compound, source, resistivity [μΩ cm]
"Ti (film, PVD film)", experimental, 56.85
Y, experimental, 59.5
"Cu (ideally pure element, intrinsic part, 295 K)", experimental, 1.7
"Al (Fm-3m, fcc, electrical conductivity, 293 K)", experimental, 2.65
"Ni (conductivity, ideal phonon-limited part, 300 K)", experimental, 6.99
TaN (298 K), experimental, 135
Ir (electrical conductivity), experimental, 4.61
"Ni (printed as conductivity, 293 K)", experimental, 6.901